[experimental] Bi2Se2Te (at 700 nm, skippenite, R1, lower reflectance of anisotropic section, natural sample): reflectance = 49 %
[experimental] Rh (film, at 750 nm, freshly evaporated mirror coating): reflectance = 83 %
[experimental] PdBi2 (C2/m, at 580 nm, froodite, R1, lower of two polarisations, natural mineral): reflectance = 57 %
[experimental] SbAs (R-3m, at 700 nm, stibarsen, R2 of bireflectance pair, polished section): reflectance = 66 %
[experimental] Ge (at 40000 nm): reflectance = 34 %
[experimental] Ag3Sb (at 546 nm, dyscrasite, orthorhombic, R2, maximum reflectance polarisation, in air): reflectance = 63 %
[experimental] Pb2.22Cu0.19Sb1.17Bi0.62S5 (Pnma, at 580 nm, jaskolskiite, R1, lower of two polarisations): reflectance = 36 %
[experimental] PtS (at 640 nm, cooperite, Re' (extraordinary, oblique section); natural, 1.5 wt% Pd, 0.8 wt% Ni): reflectance = 45 %